{"formula": "CrSBr (approximate)", "source": "measured", "band gap [eV]": 1.5}
{"formula": "RbCl (Fm-3m, NaCl type)", "source": "measured", "band gap [eV]": 8.2}
{"formula": "InAs (77 K)", "source": "measured", "band gap [eV]": 0.4}
{"formula": "Zn2In2S5 (R3m, IIIa, direct, E perpendicular to c, absorption, in the basal plane, 300 K)", "source": "measured", "band gap [eV]": 2.7}
{"formula": "SnO2 (direct, n-type, 300 K)", "source": "measured", "band gap [eV]": 3.6}
{"formula": "Ba4SiSb2Se11 (orthorhombic)", "source": "measured", "band gap [eV]": 1.4}
{"formula": "InSb (direct, mainly room-temperature values)", "source": "measured", "band gap [eV]": 0.2}
{"formula": "InP (extrapolated to 0 K from temperature-dependence fit, 0 K)", "source": "measured", "band gap [eV]": 1.4}
{"formula": "Si (0 K value in Varshni temperature formula, 0 K)", "source": "measured", "band gap [eV]": 1.2}
{"formula": "TlSn2I5 (indirect)", "source": "measured", "band gap [eV]": 2.1}
{"formula": "BAs", "source": "measured", "band gap [eV]": 1.8}
{"formula": "P (polycrystal, black, apparent gap, p-type, pressure-derived, 298 K)", "source": "measured", "band gap [eV]": 0.3}
{"formula": "LiNbO3 (film)", "source": "measured", "band gap [eV]": 4.2}
{"formula": "C (Fd-3m, diamond, 298 K)", "source": "measured", "band gap [eV]": 5.7}
{"formula": "SnTe (direct at L, 0 K)", "source": "measured", "band gap [eV]": 0.3}
{"formula": "CuIn0.95Ga0.05Se2 (film, solar cell absorber, average in depletion region, external quantum efficiency)", "source": "measured", "band gap [eV]": 1.0}
{"formula": "La2S3", "source": "measured", "band gap [eV]": 2.9}
{"formula": "TiO2 (Pbca, brookite, direct)", "source": "measured", "band gap [eV]": 3.4}
{"formula": "ZnO (P63mc, wurtzite, 0 K)", "source": "measured", "band gap [eV]": 3.4}
{"formula": "InN (P63mc, wurtzite, approximate value)", "source": "measured", "band gap [eV]": 0.7}
{"formula": "TmSe0.6Te0.4 (Fm-3m, rocksalt)", "source": "measured", "band gap [eV]": 0.04}
{"formula": "GaAs (direct, E(0) from fit to temperature dependence, photoluminescence, 0 K)", "source": "measured", "band gap [eV]": 1.5}
{"formula": "ReSi1.75 (P1, triclinic, indirect, optical measurements, 298 K)", "source": "measured", "band gap [eV]": 0.1}
{"formula": "Ge30P16Te8 (298 K)", "source": "measured", "band gap [eV]": 0.6}
{"formula": "CuBi2O4", "source": "measured", "band gap [eV]": 1.8}
{"formula": "VO2 (semiconducting phase)", "source": "measured", "band gap [eV]": 0.7}
{"formula": "SnTe (film, 8e+20 carriers per cm³, heavily p-type, polycrystalline; gap from fit to tunnelling conductance curve, tunnelling conductance, 4.2 K)", "source": "measured", "band gap [eV]": 0.3}
{"formula": "SmTe (Sm 4f to conduction band, thermal)", "source": "measured", "band gap [eV]": 0.6}
{"formula": "InP (F-43m, zincblende, 300 K)", "source": "measured", "band gap [eV]": 1.3}
{"formula": "ZnSe (P63mc, wurtzite, direct, light polarized normal to c axis, photoconductivity, 300 K)", "source": "measured", "band gap [eV]": 2.8}
{"formula": "Sb2Se3 (orthorhombic, indirect, 298 K)", "source": "measured", "band gap [eV]": 1.0}
{"formula": "ZnSiP2 (I-42d, chalcopyrite)", "source": "measured", "band gap [eV]": 2.1}